Experimental results

Ca2SiO4 (γ, 298.15 K) | measured | formation enthalpy -2253 kJ/mol
NaIO3 (298 K) | measured | formation enthalpy -470 kJ/mol
TiN (Fm-3m, rock-salt, 298 K) | measured | formation enthalpy -332.2 kJ/mol
La2O3 (298 K) | measured | formation enthalpy -1799 kJ/mol